Reported measurements

| compound | band gap [eV], experimental |
|---|---|
| InAs0.06Sb0.94 (film, on GaAs, lowered 13 meV by residual strain) | 0.13 |
| GaAs (direct, 0 K) | 1.51 |
| Ga0.89In0.11P (indirect, absorption, 300 K) | 2.23 |
| LiBr (Fm-3m, rock-salt) | 8.0 |
| CuGaTe2 (film, direct, A transition, polycrystalline film, optical transmission, 298 K) | 1.23 |
| BiOI | 1.8 |
| Y2O2S | 4.7 |
| LiTaO3 (indirect, 298 K) | 4.1 |
| ZnS (F-43m, zinc blende) | 3.7 |
| Hg0.915Mn0.085Te (approximate, p-type, low temperature) | 0.05 |
| Ga0.508In0.492P (film, direct, spontaneously ordered (along [111]), PL peak energy, photoluminescence peak, 298 K) | 1.81 |
| CuGaSe2 (I-42d, film, chalcopyrite, solar cell absorber) | 1.68 |